compound & method & linear thermal expansion coefficient [10⁻⁶/K] \\
\hline
CaO (ceramic, mean up to the stated temperature) & experiment & 13.1 \\
Mn (α, 20 K) & experiment & -0.58 \\